formula	thermal conductivity (experimental) [W/(m K)]
SiC (ceramic, solid-state sintered, 98% SiC, <2% porosity, 873 K)	50
Pb (473 K)	33
Ge0.85Mn0.15Te (polycrystal, 4.8e+21 carriers per cm³, rhombohedral, lattice part, 298 K)	1.64
BeO (77 K)	270
Nb2O5 (amorphous, film, after heating to 500 C, 298 K)	1.1
SiO2 (quartz, approximate, 298 K)	7.5
KAlSi3O8 (microcline, bulk average, natural mineral, from water-saturated powder)	2.6
Cu0.706Zn0.294 (100 K)	74.9